Laboratory data

## Na8(AlGeO4)6(BH4)2 (P-43n, powder, sodalite)
Experimental results
unit cell: a = 9.06 Å